Values from experiment

NH4ZnF3 (end member) was studied experimentally, and its unit cell equals a = 4.12 Å. RhAs2 (arsenopyrite, 298 K) was studied experimentally, and its unit cell equals b = 6.082 Å. Pu (γ, orthorhombic) was studied experimentally, and its unit cell equals a = 3.159 Å, b = 5.768 Å, c = 10.162 Å. As measured, Na2Al2Si3O10(H2O)2 (natrolite) is found to have a unit cell of a = 18.296 Å, b = 18.631 Å, c = 6.587 Å. Mn0.33Cr0.67S (Fm-3m, rock-salt) was studied experimentally, and its unit cell equals a = 5.15 Å. As measured, Ti5Te4 (tetragonal) is found to have a unit cell of a = 10.164 Å, c = 3.772 Å. Ca2Al(OH)6Cl(H2O)2 (Friedel's salt) was studied experimentally, and its unit cell equals a = 9.979 Å, b = 5.751 Å, c = 16.32 Å. As measured, CoGd2Mn2Ge3O12 (Ia-3d, garnet) is found to have a unit cell of a = 12.473 Å. As measured, FeCl2(NH3)6 (cubic) is found to have a unit cell of a = 10.19 Å. KClO4 (barite type) was studied experimentally, and its unit cell equals a = 8.765 Å, b = 5.62 Å, c = 7.205 Å. As measured, Fe1.7Ni0.3Nb (P63/mmc, powder, C14) is found to have a unit cell of a = 4.835 Å, c = 7.886 Å. Co0.07Fe2.93O4 (annealed at 1620 K in low-pressure O2, vacancy concentration 8e18 cm-3) was studied experimentally, and its unit cell equals a = 8.394 Å. Ni0.75Fe0.25 (Fm-3m, fcc, 298 K) was studied experimentally, and its unit cell equals a = 3.552 Å. As measured, Cu (film, in cold-sprayed Cu-Zn coating, 450 C air) is found to have a unit cell of a = 3.617 Å. As measured, Er2HfS5 (orthorhombic) is found to have a unit cell of a = 11.442 Å, b = 7.193 Å, c = 7.681 Å. LaPd3 (Pm-3m, ordered Cu3Au type) was studied experimentally, and its unit cell equals a = 4.233 Å. Ca (Fm-3m, fcc) was studied experimentally, and its unit cell equals a = 5.565 Å. As measured, Ca4Al6Si6O24CO3 (meionite, tetragonal) is found to have a unit cell of a = 12.174 Å. Pd3Sn2 (P63/mmc, B8) was studied experimentally, and its unit cell equals a = 4.39 Å, c = 5.7 Å. As measured, Ta5Si3 (tetragonal, second form) is found to have a unit cell of a = 6.503 Å, c = 11.849 Å. As measured, MgFeTaO5 (pseudobrookite, Cmcm setting, 793 K) is found to have a unit cell of a = 3.79 Å, b = 10.037 Å, c = 10.24 Å. As measured, PtTe (P63/mmc, NiAs type (B8)) is found to have a unit cell of a = 4.14 Å, c = 5.46 Å. As measured, Dy (P63/mmc, hcp) is found to have a unit cell of a = 3.58 Å, c = 5.67 Å. Ca2Cu5Sb(AsO4)4(OH)6Cl(H2O)6 (richelsdorfite) was studied experimentally, and its unit cell equals a = 14.079 Å, b = 14.203 Å, c = 13.47 Å. As measured, Tl4Sn5S12 (triclinic) is found to have a unit cell of a = 17.085 Å, b = 7.355 Å, c = 9.639 Å. As measured, TaSi2 (hexagonal) is found to have a unit cell of a = 4.78 Å, c = 6.564 Å. SiO2 (α-cristobalite) was studied experimentally, and its unit cell equals a = 4.973 Å, c = 6.927 Å. Mg2Si (cubic) was studied experimentally, and its unit cell equals a = 6.338 Å. As measured, Ce0.2Co4Ge6Se6 (film, cubic) is found to have a unit cell of a = 8.34 Å. CoTe (P63/mmc, B8_1) was studied experimentally, and its unit cell equals a = 3.89 Å, c = 5.373 Å. As measured, Y0.8Tm0.2Se (Fm-3m, rock-salt) is found to have a unit cell of a = 5.722 Å. Kr (Fm-3m, fcc, low temperature) was studied experimentally, and its unit cell equals a = 5.67 Å.